compound, source, defect level above the valence band [eV]
"Si (interstitial Fe with substitutional B, (+/0), for Fe-B pair)", experimental, 0.1
"ZnS (film, singly charged (V_Zn-), from PL line using assumed gap 3.68 eV, for Zn vacancy, 4.7 K)", experimental, 0.55
"GaAs (Cr3+ state, Cr2+/Cr3+ level, for Cr)", experimental, 0.79
"GaAs (double donor, second donor level, for As antisite on Ga)", experimental, 0.52